Reported measurements

- AlN (hexagonal): static permittivity (measured) 9.1
- KBr (at 2 MHz, 298 K): static permittivity (measured) 4.78
- InI: static permittivity (measured) 25.7
- PbLi0.25Yb0.25W0.5O3 (ceramic, small-signal, approximate, 298 K): static permittivity (measured) 400